Nb4Sn
Forbidden gap: 0 eV

NbRuSi
Forbidden gap: 0 eV